Laboratory data

Q: What linear thermal expansion coefficient has been measured for Ni (273 to 773 K)?
A: 15.1 10⁻⁶/K.